Experimental results

compound, source, resistivity [μΩ cm]
LaGe2 (298 K), lab-measured, 87
Fe (pore-free material), lab-measured, 10
"Rb (vacuum distilled, in glass capillary, 273 K)", lab-measured, 11.6
"Au0.98Ga0.02 (polycrystal, annealed and quenched solid solution, 295 K)", lab-measured, 6.43